Experiments find that Cr (at 488 nm) has a refractive index of 2.48.
Experiment gives SiO2 (at 400 nm, quartz, relative to air, in the basal plane, 293 K) a refractive index of 1.5577.
Experiment gives BaPt(CN)4(H2O)4 (at 589 nm, middle principal value) a refractive index of 1.6745.
Experiments find that Ca3(PO4)2 (at 589 nm, whitlockite, along c) has a refractive index of 1.626.
Experiment gives Na2WO4(H2O)2 (at 589 nm, least principal value, 298 K) a refractive index of 1.5526.
Experiment gives Na2Mg(SO4)2(H2O)4 (P21/c, at 589 nm, bloedite, middle principal value) a refractive index of 1.486.
Experiment gives RbClO4 (at 589 nm, orthorhombic, single value) a refractive index of 1.4701.
Experiment gives Ca6Al2(SO4)3(OH)12(H2O)26 (P31c, at 589 nm, ettringite, along c) a refractive index of 1.459.
Experiments find that NaPrF4 (P-6, hexagonal, along c) has a refractive index of 1.516.
Experiment gives MgO (average index, visible light) a refractive index of 1.74.
Experiment gives BeO (at 680 nm, along c, 295.55 K) a refractive index of 1.7304.
Experiments find that CaMgSi2O6 (at 589 nm, diopside, least principal value) has a refractive index of 1.67.
Experiments find that ZnSO4(H2O)7 (at 486 nm, middle principal value) has a refractive index of 1.486.
Experiments find that KTaO3 (cubic perovskite) has a refractive index of 2.24.
Experiment gives CaF2 (at 587.6 nm) a refractive index of 1.435.
Experiments find that Au (at 1000 nm) has a refractive index of 0.22.
Experiments find that SiO2 (quartz, red light) has a refractive index of 1.542.
Experiment gives NH4ClO4 (at 589 nm, orthorhombic) a refractive index of 1.482.
Experiment gives NaPO3 (amorphous, at 589 nm, Graham's salt glass) a refractive index of 1.482.
Experiments find that Mo (film, about 630 nm implied by the tabulated k and absorptivity) has a refractive index of 3.07.
Experiment gives BaClF (at 589 nm, tetragonal, single index listed) a refractive index of 1.64.
Experiment gives K2Zn(SO4)2(H2O)6 (at 718 nm, greatest principal value) a refractive index of 1.492.
Experiment gives MgCO3(H2O)3 (at 589 nm, greatest principal value) a refractive index of 1.527.
Experiment gives MgSiO3 (at 589 nm, enstatite, middle principal value) a refractive index of 1.663.